Values from experiment

Measurements on Cr yield a thermal conductivity of 87.9 W/(m K).
By experiment, one obtains for Ge (973.2 K) a thermal conductivity of 17.5 W/(m K).